Reported measurements

In the laboratory, KGd(WO4)2 (C2/c, undoped, along g) shows a thermal conductivity of 3.5 W/(m K).
According to lab measurements, Pb (473 K) has a thermal conductivity of 33.05 W/(m K).
In the laboratory, SiO2 (amorphous, fused silica, 296 K) shows a thermal conductivity of 1.6 W/(m K).
In the laboratory, MnFeP0.45As0.55 (298 K) shows a thermal conductivity of 2.5 W/(m K).